{"formula": "SiO2 (amorphous, vitreous)", "source": "measured", "heat capacity [J/(mol K)]": 42.9}
{"formula": "CsClO4 (298 K)", "source": "measured", "heat capacity [J/(mol K)]": 108.3}
{"formula": "PbSe (cubic)", "source": "measured", "heat capacity [J/(mol K)]": 50}
{"formula": "Ca (273 K)", "source": "measured", "heat capacity [J/(mol K)]": 26.34}
{"formula": "In2Se3 (α, 298.15 K)", "source": "measured", "heat capacity [J/(mol K)]": 124.1}
{"formula": "Th (298 K)", "source": "measured", "heat capacity [J/(mol K)]": 29.2}
{"formula": "MgMoO4 (C2/m, 298 K)", "source": "measured", "heat capacity [J/(mol K)]": 111.17}
{"formula": "Gd (300 K)", "source": "measured", "heat capacity [J/(mol K)]": 36.3}
{"formula": "Pt (293 to 373 K)", "source": "measured", "heat capacity [J/(mol K)]": 24}
{"formula": "Ti (polycrystal, commercially pure, annealed, 273 to 373 K)", "source": "measured", "heat capacity [J/(mol K)]": 25.8}
{"formula": "TeO2 (298 K)", "source": "measured", "heat capacity [J/(mol K)]": 66.5}
{"formula": "Cu0.706Zn0.294 (293 K)", "source": "measured", "heat capacity [J/(mol K)]": 24.4}
{"formula": "Na2O (298 K)", "source": "measured", "heat capacity [J/(mol K)]": 68.89}
{"formula": "PbO (red, 298 K)", "source": "measured", "heat capacity [J/(mol K)]": 45.8}
{"formula": "AlB12 (298.15 K)", "source": "measured", "heat capacity [J/(mol K)]": 149.58}
{"formula": "CrN (cubic)", "source": "measured", "heat capacity [J/(mol K)]": 46.8}